Laboratory data

La78Ni22 (amorphous, liquid-quenched metallic glass) | experimental | superconducting temperature 3 K
PtSb | experimental | superconducting temperature 2.1 K
Nb3Ge (Pm-3n, A15, highest value, near ideal stoichiometry) | experimental | superconducting temperature 23.2 K
PdH | experimental | superconducting temperature 9.5 K